Measured properties

When NH4H2PO4 (in the basal plane, 315 K) is measured, the thermal conductivity is 1.26 W/(m K).

Researchers measured Au (Fm-3m, fcc) and found that its thermal conductivity is 315.5 W/(m K).